Reported measurements

[lab-measured] EuCe2Se4 (I-43d, Th3P4 type): density = 6.77 g/cm³
[lab-measured] Cu2S (chalcocite, 298 K): density = 5.65 g/cm³
[lab-measured] Nb5Sb4: density = 8.17 g/cm³
[lab-measured] CaF2 (Eu-doped scintillator): density = 3.17 g/cm³
[lab-measured] Se (P21/c, γ monoclinic (Se8 rings)): density = 4.33 g/cm³
[lab-measured] TiH2 (293 K): density = 3.91 g/cm³
[lab-measured] Al2O3 (R-3c, ruby, doped with 0.05% Cr): density = 3.98 g/cm³
[lab-measured] Cu2ZnGeS4 (orthorhombic wurtz-stannite, calculated from X-ray cell): density = 4.35 g/cm³
[lab-measured] CoAl2O4 (given as specific gravity): density = 4.37 g/cm³
[lab-measured] Cs2MgGe3Se8 (orthorhombic, X-ray density): density = 4.368 g/cm³
[lab-measured] Cu0.706Zn0.294 (composition converted from percent taken as weight): density = 8.53 g/cm³
[lab-measured] PtS (cooperite): density = 10.26 g/cm³
[lab-measured] LaCl3 (298 K): density = 3.95 g/cm³
[lab-measured] TlTbTe2 (R-3m, α-NaFeO2 type): density = 7.31 g/cm³
[lab-measured] Si3N4 (whisker, given as specific gravity, 298 K): density = 3.1 g/cm³
[lab-measured] Ir (fcc, 0 K): density = 22.65 g/cm³